{"formula": "BaO (for Ba-O)", "source": "measured", "bond length [Å]": 2.75}
{"formula": "Al2O3 (R-3c, corundum, for Al-O)", "source": "measured", "bond length [Å]": 1.86}
{"formula": "Th(NO3)4(H2O)5 (water H2O(3), second H, for O-H)", "source": "measured", "bond length [Å]": 0.983}
{"formula": "Eu1.81Ce0.19Cu0.99Fe0.01O4 (I4/mmm, polycrystal, T' (tetragonal), for Cu-O)", "source": "measured", "bond length [Å]": 1.9534}
{"formula": "Be (for Be-Be, 298 K)", "source": "measured", "bond length [Å]": 2.22}
{"formula": "CuSO4 (Pnma, CuSO4 type, mean of six in MeO6 octahedron, for Cu-O)", "source": "measured", "bond length [Å]": 2.09}
{"formula": "ZnF2 (for Zn-F)", "source": "measured", "bond length [Å]": 2.03}
{"formula": "Co81.5B18.5 (amorphous, for Co-Co, 298 K)", "source": "measured", "bond length [Å]": 2.55}